Laboratory data

- SiO2 (amorphous, fused silica): transverse speed of sound (experimental) 3.8 km/s
- Au (polarised along [1-10], along [110], 293 K): transverse speed of sound (experimental) 0.87 km/s
- MgO (Fm-3m, rock salt, Hill average from single-crystal constants, 300 K): transverse speed of sound (experimental) 6 km/s
- Be (isotropic): transverse speed of sound (experimental) 8.9 km/s